By experiment, one obtains for CoFe2O4 a unit cell of a = 8.378 Å.